It takes about 1.55 eV to lift an electron across the band gap of Rb2Hg6S7.

The accepted value for the band gap of AgInS2 (chalcopyrite) is about 1.9 eV.